The band gap is 1.6 eV for Tl2Mn2O7 and 1.28 eV for YMnO3.